Measurements on Nd4Ti9O24 (ceramic, at 8.0 GHz) yield a static permittivity of 37.5.

By experiment, one obtains for Pb0.4Ca0.6Fe0.5Ta0.5O3 (ceramic, at microwave frequency) a static permittivity of 62.

By experiment, one obtains for Si3N4 (amorphous, film, at 1 MHz, PECVD film, hydrogenated) a static permittivity of 7.

By experiment, one obtains for KF (Fm-3m, NaCl type) a static permittivity of 5.5.

Measurements on KH2PO4 (tetragonal -42m, clamped, along c) yield a static permittivity of 21.

Measurements on Ca0.2Sm0.2Li0.25Nd0.25TiO3 (ceramic, at microwave frequency) yield a static permittivity of 106.

Measurements on (La0.6667TiO3)0.9(LaAlO3)0.1 (ceramic, perovskite, at microwave frequency) yield a static permittivity of 63.

Measurements on CdSe (P63mc, wurtzite, along c) yield a static permittivity of 10.2.

By experiment, one obtains for CaCO3 (aragonite, natural crystal, Herrengrund, newer method, along c) a static permittivity of 6.55.

By experiment, one obtains for Dy2O3 (amorphous, film, thick film) a static permittivity of 16.

Measurements on Pb(Zn0.3333Nb0.6667)0.92Ti0.08O3 ([001]C-poled, free (constant stress), along a) yield a static permittivity of 2900.

By experiment, one obtains for SrTiO3 (film, perovskite, approximate, typical of thin films) a static permittivity of 120.